Researchers measured Si3N4 (ceramic) and found that its breakdown field is 0.2 MV/cm.
When BaTiO3 (ceramic, perovskite, grain size 3.5 um) is measured, the breakdown field is 0.085 MV/cm.
When SiC (6H, 300 K) is measured, the breakdown field is 3 MV/cm.
When SiC (P63mc, 4H, donor doping 5e15 cm-3) is measured, the breakdown field is 2.3 MV/cm.